| composition | bond length [Å], lab-measured |
|---|---|
| Zn(NO3)2(Hg(CN)2)2(H2O)7 (C2/c, for Hg-C) | 2 |
| S (Fddd, α, for S-S) | 2 |
| Sc(OH)3 (Im-3, body-centred cubic, for Sc-O) | 2.1 |
| (NH4)2PO3F(H2O) (one of three inequivalent P-O bonds, for P-O) | 1.5 |
| Al(IO3)2NO3(H2O)6 (P321, for N-O) | 1.2 |
| Fe (for Fe-Fe) | 2.5 |
| ZnF2 (P42/mnm, rutile, four equal bonds of MX6 octahedron, for Zn-F) | 2 |
| PuGa3 (trigonal, for Pu-Ga) | 3 |
| Ti (for Ti-Ti, 298 K) | 2.9 |
| Gd (P63/mmc, hcp, for Gd-Gd) | 3.6 |
| Nd0.5Sr0.5MnO3 (short bond, charge-ordered state, for Mn-O, along [110], 10 K) | 1.9 |
| CuSiO3(H2O) (R-3, dioptase, shortest, terminal oxygen, for Si-O) | 1.6 |
| Se (amorphous, average nearest-neighbour distance in glass, for Se-Se) | 2.3 |
| Na2Sn(OH)6 (R-3, shorter of two Na-O distances, for Na-O) | 2.4 |
| Xe2SO3F3AsF6 (P21/c, approximate, for Xe-O) | 2.2 |
| LiY9(SiO4)6O2 (P63/m, apatite, Y(1) at 6h site to free oxygen O(1), shortest Y(1)-O bond, for Y-O) | 2.2 |
| Tl (P63/mmc, α, hcp, for Tl-Tl) | 3.4 |
| Ca3(BO3)2 (R-3c, rhombohedral, for B-O) | 1.4 |
| In2Se3 (β', rhombohedral 15-layer, octahedral In, high-temperature form, for In-Se) | 2.9 |
| Mg2SiO4 (Pnma, forsterite, mean over Mg(2) octahedron, for Mg-O, 1323 K) | 2.2 |
| Ca2Fe2O5 (Imma, powder, brownmillerite, mean Fe(1)-O(1) in octahedra, not the shorter tetrahedral bonds, for Fe-O, 1273 K) | 2 |
| AmCl3(H2O)6 (for Am-Cl) | 2.8 |
| K6MgO4 (P63mc, hexagonal, Mg-O(2) bond, for Mg-O) | 2 |
| GaSb (F-43m, zincblende, for Ga-Sb, 298 K) | 2.6 |